Q: What heat of adsorption has been measured for Fe (polycrystal, zero coverage limit, for CO, 298 K)?
A: 192 kJ/mol.

Task: give the experimental result for Fe (initial heat of chemisorption, for H2).
Answer: heat of adsorption 142 kJ/mol

Q: What heat of adsorption has been measured for W (for O2)?
A: 812 kJ/mol.

Q: What heat of adsorption has been measured for Fe (physical adsorption, integral heat, approximate, for N2)?
A: 10 kJ/mol.